When Si (interstitial Fe, for Fe) is measured, the activation energy of diffusion is 0.65 eV. When Si (amorphous, film, intrinsic, self-ion-implanted, H peak 3e20 cm-3, for H, 653 to 913 K) is measured, the activation energy of diffusion is 1.88 eV.